- Pr: melting point (measured) 930 °C